formula & method & unit cell \\
\hline
Ra(NO3)2 (Pa-3) & experiment & a = 8.28 Å \\
ZnS (cubic (c-ZnS)) & experiment & a = 5.41 Å \\
CaCu2Ge2 (I4/mmm, ThCr2Si2 type) & experiment & a = 4.14 Å, c = 10.23 Å \\
KO2 (I4/mmm, tetragonal CaC2 type, 298 K) & experiment & a = 4.03 Å, c = 6.7 Å \\
(Cr0.934W0.044Co0.011Ni0.011)2B (M2B, orthorhombic, precipitate in superalloy, typical composition) & experiment & a = 14.6 Å, b = 4.25 Å, c = 7.47 Å \\
BiY0.9Eu0.1InNbO7 (Fd-3m, powder, cubic pyrochlore, 298 K) & experiment & a = 10.57 Å \\
Cu2ZnGeS4 (orthorhombic wurtz-stannite) & experiment & a = 7.5 Å, b = 6.48 Å, c = 6.18 Å \\
Al2Mo6S8 (Al content approximately 2) & experiment & a = 9.62 Å, c = 10.02 Å \\